formula	density (experimental) [g/cm³]
NiF2 (298 K)	4.7
Na2Sr2Al2PO4F9 (bøggildite)	3.66